Measured properties

- W ((211) face, for H2): heat of adsorption (measured) 167 kJ/mol
- Au (for CO, 298 K): heat of adsorption (measured) 41.8 kJ/mol